Values from experiment

According to lab measurements, Fe3O4 (Fd-3m, magnetite, tetrahedral A site, for Fe, 296 K) has a hyperfine field of 492 kOe.

In the laboratory, Fe2O3 (γ (maghemite), for Fe, 298 K) shows a hyperfine field of 506 kOe.